Rh5Si3 (orthorhombic) | experimental | unit cell a = 10.07 Å, b = 5.3 Å, c = 3.88 Å
Mn0.74V2O4 (Fd-3m, spinel, cation-deficient spinel, quenched) | experimental | unit cell a = 8.52 Å
NdP (Fm-3m, NaCl type (B1)) | experimental | unit cell a = 5.83 Å
(Mg0.1Hf0.9)1.05Nb(PO4)3 (R-3c, NASICON type) | experimental | unit cell a = 8.73 Å
Co(OH)1.5Br0.5 (CdI2 type) | experimental | unit cell a = 3.23 Å, c = 5.91 Å
Cu2Mn0.68Co0.32GeS4 (orthorhombic) | experimental | unit cell a = 7.58 Å, b = 6.51 Å, c = 6.23 Å
C (Fd-3m, diamond, 300 K) | experimental | unit cell a = 3.57 Å
La0.9Ca0.1MnO3 (powder, orthorhombic perovskite) | experimental | unit cell a = 5.51 Å, b = 7.75 Å, c = 5.48 Å
AlN (P63mc, wurtzite, along c) | experimental | unit cell c = 4.98 Å
MgTiO3 (R-3, geikielite) | experimental | unit cell a = 5.07 Å, c = 13.95 Å
SrCO3 (strontianite) | experimental | unit cell b = 8.4 Å, c = 5.12 Å
(NH4)6Mo7O24(H2O)4 (monoclinic) | experimental | unit cell a = 8.39 Å, b = 36.17 Å, c = 10.47 Å
La0.55Li0.36TiO3 (Pm-3m) | experimental | unit cell a = 3.87 Å
SrBi8Ti7O27 (ceramic, Bi4Ti3O12-SrBi4Ti4O15 intergrowth) | experimental | unit cell a = 5.43 Å, b = 5.45 Å, c = 36.92 Å
CaHo2S4 (I-43d, Th3P4 type) | experimental | unit cell a = 8.36 Å
CuGaTe2 (I-42d, chalcopyrite) | experimental | unit cell a = 5.99 Å, c = 11.91 Å
HfSe2 (P-3m1, CdI2 type) | experimental | unit cell c = 6.16 Å
GaN (P63mc, wurtzite, 298 K) | experimental | unit cell c = 5.2 Å
SiLi5N3 (Ia-3, fluorite superstructure) | experimental | unit cell a = 9.43 Å
TmO(OH) (monoclinic) | experimental | unit cell a = 5.89 Å, b = 3.59 Å, c = 4.25 Å
LaCo2B2 (I4/mmm, 298 K) | experimental | unit cell a = 3.62 Å
CrCo (P42/mnm, sigma (D8b), approximate composition) | experimental | unit cell a = 8.77 Å, c = 4.54 Å
BeCl2 (β' (cubic)) | experimental | unit cell a = 8.27 Å
KFe11O17 (P63/mmc, D5_6 type) | experimental | unit cell a = 5.93 Å, c = 23.73 Å